## Cr (70 K)
Experimental results
thermal conductivity: 2.1 W/(cm K)

## Pt (99.999% pure, recommended value, 100 K)
Experimental results
thermal conductivity: 0.79 W/(cm K)

## UN (polycrystal, dense, stoichiometric, arc-melted, 873.2 K)
Experimental results
thermal conductivity: 0.22 W/(cm K)

## CaCO3 (R-3c, calcite, in the basal plane, 83.2 K)
Experimental results
thermal conductivity: 0.16 W/(cm K)

## W (purity at least 99.9%, 1000 K)
Experimental results
thermal conductivity: 1.2 W/(cm K)

## Sn (polycrystal, tetragonal, 295 K)
Experimental results
thermal conductivity: 0.7 W/(cm K)

## Mg (P63/mmc, hcp (A3), 298 K)
Experimental results
thermal conductivity: 1.7 W/(cm K)

## UO2 (373 K)
Experimental results
thermal conductivity: 0.09 W/(cm K)

## Ga0.55In0.45Sb (polycrystal, n- or p-type, Te or Zn doped, 300 K)
Experimental results
thermal conductivity: 0.063 W/(cm K)

## InP (solid near its melting point)
Experimental results
thermal conductivity: 0.09 W/(cm K)

## Ge (Fd-3m, diamond, 298 K)
Experimental results
thermal conductivity: 0.59 W/(cm K)

## Hg5In2Te8
Experimental results
thermal conductivity: 0.01 W/(cm K)

## GaN (film, epitaxial)
Experimental results
thermal conductivity: 1.3 W/(cm K)

## Ag (technically pure, 298 K)
Experimental results
thermal conductivity: 4.2 W/(cm K)

## Mn (provisional value, 298.2 K)
Experimental results
thermal conductivity: 0.078 W/(cm K)

## V (20 K)
Experimental results
thermal conductivity: 0.062 W/(cm K)

## BaTi2O5 (328.3 K)
Experimental results
thermal conductivity: 0.03 W/(cm K)

## Cu (maximum value over temperature)
Experimental results
thermal conductivity: 100 W/(cm K)

## CaSnO3 (specimen density 5.08 g/cm3, 0.57% water absorption, second run, 374 K)
Experimental results
thermal conductivity: 0.03 W/(cm K)

## W (residual resistivity ratio 100, 300 K)
Experimental results
thermal conductivity: 1.7 W/(cm K)

## Cu (purity at least 99.9%, 300 K)
Experimental results
thermal conductivity: 4 W/(cm K)

## Ta (80 K)
Experimental results
thermal conductivity: 0.6 W/(cm K)

## Fe (at least 99.9% pure, 6 K)
Experimental results
thermal conductivity: 4.4 W/(cm K)

## Cu (electrolytic (ETP) copper, typical value, 298 K)
Experimental results
thermal conductivity: 3.9 W/(cm K)